Values from experiment

composition	refractive index (lab-measured)
MgSO4(H2O) (at 589 nm, kieserite, greatest principal value)	1.583
Tl2Zn(SO4)2(H2O)6 (at 656 nm, monoclinic, middle principal value)	1.6046
BeAl2O4 (at 589 nm, chrysoberyl, least principal value)	1.746
CuAs2O4 (P42/mbc, at 589 nm, trippkeite, in the basal plane)	1.9
Mn3B7O13Cl (at 589 nm, chambersite, least principal value)	1.732
NiSO4(H2O)6 (at 589 nm, retgersite, along c)	1.4873
Ca3Cr2Si3O12 (Ia-3d, at 589 nm, garnet)	1.868
Fe2(SO4)3(H2O)7 (at 589 nm, kornelite, natural mineral, middle principal value)	1.581
SnO2 (at 589.3 nm, cassiterite, in the basal plane)	2.006
KNO3 (at 589 nm, niter, least principal value)	1.332
NaAlSi3O8 (at 589 nm, monalbite, high-temperature form, greatest principal value)	1.529
CsMnCl3 (R-3m, at 546.1 nm, I, along c)	1.7279